compound & method & magnetic order \\
\hline
Fe2O3 (R-3c, α (hematite, corundum type), canted, weak ferromagnetic moment) & experiment & antiferromagnetic \\
Pd2MnIn (L21/B2) & experiment & antiferromagnetic \\